## MnAs (B31, phase stable 40 to 125 C)
Lab-measured results
unit cell: a = 5.72 Å, b = 3.676 Å, c = 6.379 Å

## Sr10(PO4)6Cl2 (P63/m, apatite)
Lab-measured results
unit cell: c = 7.189 Å

## USb3O10 (Phase I, orthorhombic)
Lab-measured results
unit cell: a = 7.346 Å, b = 12.72 Å, c = 15.4 Å

## Np (orthorhombic (α))
Lab-measured results
unit cell: a = 4.723 Å, b = 4.887 Å, c = 6.663 Å

## Ba7.99Ga15.28In0.60Sn30.12 (I-43m, type-VIII clathrate, 300 K)
Lab-measured results
unit cell: a = 11.621 Å

## Pr3Se2SiN3 (trigonal)
Lab-measured results
unit cell: a = 18.924 Å, c = 10.373 Å

## Gd4.9Ti0.1Si2Ge2 (polycrystal, orthorhombic Gd5Si4 type, 298 K)
Lab-measured results
unit cell: a = 7.497 Å, b = 14.758 Å, c = 7.793 Å

## YAlO3 (orthorhombic perovskite, Nd-doped)
Lab-measured results
unit cell: a = 5.18 Å, b = 5.33 Å, c = 7.37 Å

## Ce0.5Th0.5S (Fm-3m, NaCl type)
Lab-measured results
unit cell: a = 5.721 Å

## Nb0.50Zr0.25Hf0.25 (bcc β solid solution, cold-worked wire, nominal composition)
Lab-measured results
unit cell: a = 3.451 Å

## Cu2S (Fm-3m, cubic)
Lab-measured results
unit cell: a = 5.629 Å

## HgGa2S4 (I-4)
Lab-measured results
unit cell: c = 10.2 Å